{"formula": "Be", "source": "measured", "thermal conductivity [W/(m K)]": 194}
{"formula": "ZrH1.85 (polycrystal, 293 K)", "source": "measured", "thermal conductivity [W/(m K)]": 28}
{"formula": "Y2SiO5 (C2/c, doped with 5 at.% Yb)", "source": "measured", "thermal conductivity [W/(m K)]": 3.7}
{"formula": "SiO2 (amorphous, vitreous silica, 373 K)", "source": "measured", "thermal conductivity [W/(m K)]": 1.423}